K3Nd(SO4)3 (297 K) | experimental | density 3.215 g/cm³
Zn(ClO3)2(H2O)4 (cubic) | experimental | density 2.15 g/cm³